{"formula": "AlN (P63mc, ceramic, wurtzite, spark plasma sintered with Y2O3-CaO-B additive, 1650 C)", "source": "experimental", "thermal conductivity [W/(m K)]": 90}
{"formula": "Ag (Fm-3m, fcc, 298 K)", "source": "experimental", "thermal conductivity [W/(m K)]": 433}
{"formula": "Cr (500 K)", "source": "experimental", "thermal conductivity [W/(m K)]": 86}
{"formula": "Ge (1200 K)", "source": "experimental", "thermal conductivity [W/(m K)]": 17.39}
{"formula": "U (Cmcm, α, 323 K)", "source": "experimental", "thermal conductivity [W/(m K)]": 27.5}
{"formula": "SiO2 (amorphous, film, PECVD, 2113 nm thick, 300 K)", "source": "experimental", "thermal conductivity [W/(m K)]": 1.1}
{"formula": "Zr (473 K)", "source": "experimental", "thermal conductivity [W/(m K)]": 21}
{"formula": "YB4 (300 K)", "source": "experimental", "thermal conductivity [W/(m K)]": 29.2}
{"formula": "Sn24P19.3I8 (clathrate)", "source": "experimental", "thermal conductivity [W/(m K)]": 1.5}
{"formula": "Si3N4 (ceramic, hot-pressed 1900 °C, 4 wt% Y2O3 additive, 298 K)", "source": "experimental", "thermal conductivity [W/(m K)]": 20}
{"formula": "Sn0.9Ge0.1Se (polycrystal, p-type, 400 K)", "source": "experimental", "thermal conductivity [W/(m K)]": 0.39}
{"formula": "Mg (273 K)", "source": "experimental", "thermal conductivity [W/(m K)]": 172.12}